Measurements on ZnSe (film, 1.1e+15 carriers per cm³, n-type, grown by MBE, 298 K) yield an electron mobility of 550 cm²/(V s).

Measurements on GaN (film, 8e+17 carriers per cm³, n-type, undoped, as grown by MOCVD, Hall, 298 K) yield an electron mobility of 250 cm²/(V s).

By experiment, one obtains for SiC (6H, n-type, donor density 1e16 cm-3, along c) an electron mobility of 60 cm²/(V s).

Measurements on SiC (P63mc, 4H, lightly doped n-type epitaxial layer, in the basal plane, 298 K) yield an electron mobility of 1000 cm²/(V s).

Measurements on PbTe (lattice scattering range, 298 K) yield an electron mobility of 2100 cm²/(V s).

By experiment, one obtains for InP (300 K) an electron mobility of 5900 cm²/(V s).

Measurements on InAs (F-43m, zincblende, carrier density below 1e15 cm-3, 77 K) yield an electron mobility of 300000 cm²/(V s).

Measurements on GaN (film, n-type, approximate, carrier density above 1e19 per cm3, on Al2O3) yield an electron mobility of 60 cm²/(V s).

Measurements on InP (F-43m, 1e+17 carriers per cm³, zincblende, approximate, doping about 1e17 cm-3, 300 K) yield an electron mobility of 3200 cm²/(V s).

By experiment, one obtains for SnS2 (film, 1e+13 carriers per cm³, hexagonal) an electron mobility of 15 cm²/(V s).

Measurements on SiC (F-43m, film, 3C, highest value, epilayer on Si(100), Hall, 298 K) yield an electron mobility of 400 cm²/(V s).

Measurements on InP (300 K) yield an electron mobility of 4400 cm²/(V s).